Reported measurements

Mn2O3 (orthorhombically distorted bixbyite, Pcab setting, 298 K) | experimental | unit cell a = 9.41 Å
BaCa(PO3)4 | experimental | unit cell a = 15.24 Å, b = 9.17 Å, c = 7.23 Å
La1.2Sr1.8Mn2O7 | experimental | unit cell a = 3.87 Å, c = 20.14 Å
SbI3 (R-3, BiI3 type) | experimental | unit cell c = 20.9 Å
Cd3P2 (tetragonal) | experimental | unit cell a = 8.75 Å
YbCl2 (orthorhombic) | experimental | unit cell a = 13.16 Å, b = 6.94 Å, c = 6.69 Å
CuGaSe2 (I-42d, chalcopyrite, 298 K) | experimental | unit cell a = 5.61 Å, c = 11.03 Å
GdB12 (Fm-3m, powder, UB12 type, synthesised under high pressure) | experimental | unit cell a = 7.52 Å